By experiment, one obtains for CoSi2 (film, sputter-deposited film) a resistivity of 30 μΩ cm.